Experimental results

According to lab measurements, NH2OH (solid) has a melting point of 33.1 °C. According to lab measurements, Fe2NiO4 (spinel) has a melting point of 1650 °C. According to lab measurements, ZrO2 has a melting point of 2800 °C. In the laboratory, BaBi10B6O25 shows a melting point of 690 °C. According to lab measurements, CaMoO4 has a melting point of 1430 °C. According to lab measurements, Sc (P63/mmc, hcp) has a melting point of 1541 °C. According to lab measurements, Mo5Ge3 (incongruent, peritectic, approximate) has a melting point of 1730 °C. In the laboratory, XeF6 (solid) shows a melting point of 50 °C. According to lab measurements, VOCl3 has a melting point of -76.5 °C. According to lab measurements, IrF6 has a melting point of 44.4 °C. In the laboratory, Li2SiO3 shows a melting point of 1201 °C. In the laboratory, GaS shows a melting point of 962 °C. In the laboratory, Ni(NO3)2(H2O)6 (melts in its water of crystallisation) shows a melting point of 56 °C. According to lab measurements, BeO (approximate) has a melting point of 2550 °C. According to lab measurements, MgSO4 (dissociates above 850 C) has a melting point of 1140 °C. According to lab measurements, Rb3TiF7 has a melting point of 806 °C.